composition	melting point (measured) [K]
N2O (solid)	182.35
CeO2	2750
N2 (β, hexagonal)	63.1
Si3F8	271.9
GaP (zincblende)	1750
KNa2 (Laves phase)	280
InCl3 (CrCl3 type, above the normal sublimation point)	859
Tl4SnTe3	827
W (Im-3m, bcc)	3672
YPo (Fm-3m, NaCl type)	1973
Sn	509
O3 (solid)	80.3
ZrO2	2993
Eu	1099
H2O (ice, approximate normal melting point)	273.1
CoSbS (Pbca, pararammelsbergite type, incongruent, peritectic)	1149